Measured properties

Nb2B5 (hexagonal) by measurement -> superconducting temperature 6.4 K
(Sr0.8Ca0.2)0.9La0.1CuO2 (P4/mmm, ceramic, infinite-layer, diamagnetic onset) by measurement -> superconducting temperature 37 K
Ti0.94Mo0.05Al0.01 (as-quenched, modal temperature of calorimetric transition) by measurement -> superconducting temperature 3.103 K
TaN (fcc) by measurement -> superconducting temperature 10.8 K
Mo6YbS8 by measurement -> superconducting temperature 9.2 K
BRe2 by measurement -> superconducting temperature 2.8 K
Mo3Ge (Pm-3n, A-15) by measurement -> superconducting temperature 1.5 K
K3C60 (face-centered cubic) by measurement -> superconducting temperature 18 K
Tc (hexagonal) by measurement -> superconducting temperature 7.77 K
ErRh4B4 by measurement -> superconducting temperature 8.7 K
HgBa2CuO5 by measurement -> superconducting temperature 95 K
BiNa (P4/mmm, L1_0) by measurement -> superconducting temperature 2.25 K
Nb0.2Mo0.2Re0.2Ru0.2Ir0.2 (P63/mmc, hcp) by measurement -> superconducting temperature 5.51 K
V3Ge (Pm-3n, film, A15, highest onset temperature, getter-sputtered) by measurement -> superconducting temperature 11.2 K
Ba2Ca3Cu4O10 (0234, highest reported, nominal oxygen content) by measurement -> superconducting temperature 105 K
Ti0.59Nb0.26Mo0.15 (annealed 1000 C, cold rolled 50%) by measurement -> superconducting temperature 6.1 K